In the laboratory, ErCo0.66Fe1.34H3.5 (Fd-3m, MgCu2 type) shows a saturation moment per atom of 0.45 μB.

According to lab measurements, Tb0.2Dy0.8Al2 (4.2 K) has a saturation moment per atom of 3 μB.

According to lab measurements, Sr2FeMoO6 (I4/m, polycrystal, tetragonal double perovskite, 8.8% Fe/Mo antisite disorder) has a saturation moment per atom of 0.37 μB.

According to lab measurements, GdCo4B has a saturation moment per atom of 0.54 μB.

In the laboratory, Mg1.0667Fe1.9V0.0333O4 (Fd-3m, ceramic, spinel, quenched from 900 C, 0 K) shows a saturation moment per atom of 0.28 μB.

In the laboratory, Gd (extrapolated to 0 K) shows a saturation moment per atom of 7.5 μB.

In the laboratory, Gd0.4Dy0.6Co5 shows a saturation moment per atom of 0.09 μB.

According to lab measurements, Co1.8Mn1.2O4 (spinel) has a saturation moment per atom of 0.16 μB.

In the laboratory, Ce3Fe25.0Cr4.0H5.4 (C2/m, powder, 4.2 K) shows a saturation moment per atom of 1 μB.

In the laboratory, Fe0.899Rh0.101 (0 K) shows a saturation moment per atom of 2.3 μB.

According to lab measurements, MnAs0.7Sb0.3 (spontaneous, zero-pressure term of fit to pressure data, 4.2 K) has a saturation moment per atom of 1.6 μB.

In the laboratory, Co (film, fcc, 5 ML strain-disordered film, Ag/Co/Ag(001), 5 K) shows a saturation moment per atom of 0.45 μB.